formula, source, hardness [GPa]
BaTiO3 (perovskite), measured, 5.9